{"formula": "TiO1.2 (orthorhombic, phase stable below 820 C)", "source": "measured", "unit cell": "a = 2.981 Å, b = 9.086 Å, c = 3.986 Å"}
{"formula": "NH4H2PO4 (293 K)", "source": "measured", "unit cell": "a = 7.499 Å, c = 7.549 Å"}
{"formula": "CdHg (tetragonal)", "source": "measured", "unit cell": "a = 3.938 Å, c = 2.916 Å"}
{"formula": "K (bcc)", "source": "measured", "unit cell": "a = 5.225 Å"}